Q: What refractive index has been measured for BeAl2O4 (at 589 nm, chrysoberyl, mean over polarisations)?
A: 1.8.

Q: What refractive index has been measured for TeO2 (at 589.3 nm, paratellurite, along c)?
A: 2.4.

Q: What refractive index has been measured for ZnS (at 400 nm, α, along c, 298 K)?
A: 2.6.

Task: give the experimental result for CsNd(SO4)2(H2O)4 (P21/c, at 665 nm, middle principal value).
Answer: refractive index 1.5

Task: give the experimental result for Fe3O4 (at 590 nm).
Answer: refractive index 2.4

Q: What refractive index has been measured for Li(N2H5)BeF4 (at 577 nm, middle principal value)?
A: 1.4.

Q: What refractive index has been measured for NaF (at 207 nm, at photon energy 6 eV)?
A: 1.4.

Task: give the experimental result for Nd(Ag(CN)2)3(H2O)3 (at 589 nm, greatest principal value).
Answer: refractive index 1.7

Task: give the experimental result for Na2Mn8(Si11AlO29)(OH)7(H2O)11 (at 589 nm, eggletonite, middle principal value).
Answer: refractive index 1.6

Q: What refractive index has been measured for CaSO4(H2O)0.5 (at 589 nm, hemihydrate, middle principal value)?
A: 1.6.

Q: What refractive index has been measured for Mg3Nd2(NO3)12(H2O)24 (at 656.3 nm, hexagonal, along c)?
A: 1.5.

Task: give the experimental result for CaSiO3 (at 589 nm, wollastonite, middle principal value, 298 K).
Answer: refractive index 1.6

Q: What refractive index has been measured for NaBSi3O8 (P-1, at 589 nm, reedmergnerite, least principal value)?
A: 1.6.

Q: What refractive index has been measured for Al12(VO)2V6O35(H2O)30 (at 589 nm, satpaevite, least principal value)?
A: 1.7.

Q: What refractive index has been measured for FePO4(H2O)3 (at 589 nm, koninckite, natural, Al:Fe about 1:4.8, greatest principal value)?
A: 1.7.

Q: What refractive index has been measured for Na2SO4 (at 589 nm, greatest principal value)?
A: 1.5.

Task: give the experimental result for CsH2AsO4 (in the basal plane).
Answer: refractive index 1.6

Task: give the experimental result for CaBa(CO3)2 (at 589 nm, barytocalcite, natural, minor Sr, greatest principal value).
Answer: refractive index 1.7

Task: give the experimental result for SiO2 (at 589 nm, tridymite M (monoclinic), synthetic, greatest principal value).
Answer: refractive index 1.5

Q: What refractive index has been measured for TlBr0.40Cl0.60 (at 1500 nm, mixed crystal, slightly inhomogeneous, 44.4 wt% TlBr, 298 K)?
A: 2.2.

Task: give the experimental result for Ca2SiO4 (γ, clinker mineral, least principal value).
Answer: refractive index 1.6

Task: give the experimental result for Al (at 58.4 nm).
Answer: refractive index 0.77

Q: What refractive index has been measured for Al2O3 (R-3c, at 404.656 nm, sapphire, synthetic, in the basal plane, 297 K)?
A: 1.8.

Q: What refractive index has been measured for ZnF2(H2O)4 (at 589 nm, greatest principal value)?
A: 1.5.

Task: give the experimental result for Ti (polycrystal, at 476.9 nm).
Answer: refractive index 1.8

Task: give the experimental result for RbAuCl4 (at 589 nm, greatest principal value).
Answer: refractive index 1.9

Task: give the experimental result for Na4Al3Si3O12Cl (at 589 nm, sodalite, natural).
Answer: refractive index 1.5

Task: give the experimental result for H2O (at 1e+06 nm, ice, 253 K).
Answer: refractive index 1.8

Q: What refractive index has been measured for KMgSO4Cl(H2O)3 (at 589 nm, least principal value)?
A: 1.5.

Task: give the experimental result for BeMg3Al8O16 (at 589 nm, taaffeite, natural gem, Burma, along c).
Answer: refractive index 1.7

Q: What refractive index has been measured for CsAl(SO4)2(H2O)12 (at 486.1 nm, alum)?
A: 1.5.

Task: give the experimental result for TiO2 (powder, anatase, pigment).
Answer: refractive index 2.5